Laboratory data

Li2Nb3S6 (P63/mmc, powder, LiNbS2 type) was studied experimentally, and its unit cell equals a = 3.331 Å, c = 12.9 Å.

CoS2 (Pa-3, pyrite) was studied experimentally, and its unit cell equals a = 5.53 Å.

In11Mo40O62 was studied experimentally, and its unit cell equals a = 28.878 Å, b = 9.513 Å, c = 9.883 Å.

As measured, Ca9Si6O18H2(OH)8(H2O)6 (jennite) is found to have a unit cell of a = 10.576 Å, b = 7.265 Å, c = 10.931 Å.

KCl (Fm-3m, NaCl type) was studied experimentally, and its unit cell equals a = 6.288 Å.

As measured, CaTiO3 (perovskite, cubic or pseudocubic perovskite cell; oxygen content given as 3-x) is found to have a unit cell of a = 3.85 Å.

As measured, CuMgAl2 (δ-CuMgAl2 (oC16)) is found to have a unit cell of a = 4.01 Å, b = 9.25 Å, c = 7.15 Å.

As measured, CuPbAsS3 (seligmannite) is found to have a unit cell of b = 8.66 Å.

As measured, FeCl2(H2O)2 (MnCl2·2H2O type, 298 K) is found to have a unit cell of a = 7.355 Å, b = 8.548 Å, c = 3.637 Å.

Al2HgS4 (I-42m) was studied experimentally, and its unit cell equals a = 5.506 Å, c = 10.192 Å.

As measured, TiPt (α, B19) is found to have a unit cell of c = 4.79 Å.

Ag2PbGeS4 (orthorhombic) was studied experimentally, and its unit cell equals b = 10.256 Å.

La0.75Zn0.25FeO3 (powder, orthoferrite, nominal composition) was studied experimentally, and its unit cell equals a = 5.566 Å, b = 7.853 Å, c = 5.553 Å.

Bi2Sr2Ca3Cu4O12 (film, Bi-2234) was studied experimentally, and its unit cell equals c = 43.3 Å.

As measured, K0.8(NH4)0.2H2PO4 (288 to 298 K) is found to have a unit cell of a = 7.47 Å.

As measured, KCeF4 (P-6, β1, hexagonal) is found to have a unit cell of a = 6.496 Å, c = 3.75 Å.

As measured, GdBO3 (P63/mmc, hexagonal pseudo-vaterite) is found to have a unit cell of a = 3.829 Å, c = 8.89 Å.

As measured, UInPd (P-62m, Fe2P type) is found to have a unit cell of a = 7.414 Å.

Tl0.5Pb0.5Sr2CaCu2O7 (P4/mmm) was studied experimentally, and its unit cell equals a = 3.802 Å, b = 3.802 Å, c = 12.107 Å.

K3NbO8 (K3CrO8 type) was studied experimentally, and its unit cell equals a = 6.79 Å, c = 7.88 Å.

Na2Ba6Si46 (Pm-3n, powder, type I clathrate) was studied experimentally, and its unit cell equals a = 10.26 Å.

As measured, Eu2Ni17 is found to have a unit cell of a = 8.35 Å, c = 8.06 Å.

NaCl was studied experimentally, and its unit cell equals a = 5.625 Å.

As measured, Gd5(BO3.66F0.34)3F (P63/m, apatite type, O/F ratio assigned by charge balance, 293 K) is found to have a unit cell of a = 9.002 Å, c = 6.969 Å.

As measured, Rb2NpF7 (monoclinic) is found to have a unit cell of a = 6.26 Å, b = 13.42 Å, c = 8.9 Å.

Nd2CoPtO6 (double perovskite) was studied experimentally, and its unit cell equals a = 5.442 Å, b = 5.697 Å, c = 7.749 Å.

As measured, Ca14AlSb11 (tetragonal) is found to have a unit cell of a = 16.672 Å.

Tm2O3 (B-type) was studied experimentally, and its unit cell equals a = 13.81 Å, b = 3.447 Å, c = 8.505 Å.

(ZrO2)0.98(Y2O3)0.02 (P42/nmc, tetragonal, fluorite-type non-primitive cell, 298 K) was studied experimentally, and its unit cell equals a = 5.095 Å.

As measured, NaAl(NH2)4 (monoclinic) is found to have a unit cell of a = 7.324 Å, b = 6.05 Å, c = 13.18 Å.

As measured, MgSe (Fm-3m, rock salt, 300 K) is found to have a unit cell of a = 5.46 Å.

As measured, GdCrO3 (orthorhombic perovskite) is found to have a unit cell of a = 5.301 Å, b = 5.533 Å, c = 7.599 Å.